Measured properties

As measured, Se (trigonal, 300 K) is found to have an elastic constant C13 of 26 GPa.
As measured, Mg is found to have an elastic constant C13 of 22 GPa.
LiNbO3 (constant electric field) was studied experimentally, and its elastic constant C13 equals 75 GPa.
Sr0.5Ba0.5Nb2O6 (tetragonal (4mm)) was studied experimentally, and its elastic constant C13 equals 36 GPa.
Al2O3 (trigonal, adiabatic, 298 K) was studied experimentally, and its elastic constant C13 equals 111 GPa.
CdS (P63mc, hexagonal, 298 K) was studied experimentally, and its elastic constant C13 equals 46 GPa.
BaMgF4 (293 K) was studied experimentally, and its elastic constant C13 equals 64 GPa.
As measured, CdS (hexagonal, adiabatic, 300 K) is found to have an elastic constant C13 of 46 GPa.
As measured, PbMg0.2367Nb0.4733Ti0.29O3 (constant field, poled crystal) is found to have an elastic constant C13 of 104 GPa.
As measured, LaF3 (298 K) is found to have an elastic constant C13 of 59 GPa.
As measured, Co is found to have an elastic constant C13 of 103 GPa.
As measured, Sb (298 K) is found to have an elastic constant C13 of 26 GPa.
Ba2Si2TiO8 (fresnoite, 298 K) was studied experimentally, and its elastic constant C13 equals 44 GPa.
As measured, H2O (ice, hexagonal, 257 K) is found to have an elastic constant C13 of 5.9 GPa.
As measured, Lu (P63/mmc, hcp, 300 K) is found to have an elastic constant C13 of 28 GPa.
As measured, CdS (greenockite, 298 K) is found to have an elastic constant C13 of 47 GPa.